Values from experiment

Be3Al2Si6O18 (beryl, flux-grown synthetic emerald, from specific gravity) was studied experimentally, and its density equals 2.65 g/cm³. Pb0.939Tl0.061 (296 K) was studied experimentally, and its density equals 11.364 g/cm³.